Laboratory data

compound	reflectance (lab-measured) [%]
Ni11As8 (P41212, at 580 nm, maucherite, R2, higher reflectance of anisotropic section)	52.5